Reported measurements

formula & method & superconducting temperature [K] \\
\hline
Ti0.3V0.7 (Im-3m, bcc) & experiment & 7.3 \\
CsBiC8 (β, stage 2) & experiment & 3.45 \\
TlBa2Ca3Cu4O11 (Tl1234) & experiment & 120 \\
HoBa2Cu3O6.8 (ceramic, midpoint of resistive transition) & experiment & 92 \\
Bi2Sr2Eu1.64Ce0.36Cu2O10 (P4/nmm) & experiment & 27 \\
YBa2Cu3O7 (Pmmm, orthorhombic, oxygen content 6.8 to 7.0) & experiment & 92 \\
Y0.7Ho0.3Ba2Cu3O7 (ceramic, approximate onset, oxygen content 7-delta not determined) & experiment & 90 \\
YBa2(Cu0.975Zn0.025)3O7 (orthorhombic YBa2Cu3O7 type) & experiment & 55 \\
HgBa2Ca2Cu3O8 (Hg-1223, oxygen excess delta) & experiment & 134 \\
Nb0.85Mo0.15 (Im-3m, bcc) & experiment & 5.85 \\
La0.8Sm0.2O0.5F0.5BiS2 (polycrystal, zero resistance, ambient pressure) & experiment & 3.2 \\
I2Mo6S6 (Chevrel (PbMo6S8 type)) & experiment & 14 \\
TaSe3 (P21/m, monoclinic TaSe3 type) & experiment & 2.3 \\
Bi2Pd3 (P63/mmc, NiAs type) & experiment & 4 \\
LuNiBC (double-layer borocarbide) & experiment & 2.9 \\
Zr0.65Mo0.35 (amorphous, film) & experiment & 4.12 \\
Tl2Ba2Ca2Cu3O10 (Tl-2223, nominal formula) & experiment & 125 \\
Bi2Ca2Sr2Cu3O10 (Ccc2, maximum value) & experiment & 110 \\
YBa2Cu3O7 (film, laser-evaporated polycrystalline film, zero resistance lower) & experiment & 95 \\
V3Pd (Pm-3n, A15, composition approximate) & experiment & 0.08 \\
HfV2 (Fd-3m, C15) & experiment & 8.9 \\
YBa2Cu3O7 & experiment & 91.7 \\
HgBa2CuO4 (Hg-1201, oxygen content 4+delta, annealed to optimum, maximum) & experiment & 96 \\
SmFeAsO0.9F0.1 (P4/nmm, polycrystal, LaOFeAs structure, resistive onset; nominal composition, actual F content lower) & experiment & 55 \\